Ytterbium hexaboride is known to have a band gap of about 0.3 eV. YbFO (YbFeO3) possesses a band gap of 2.1 eV.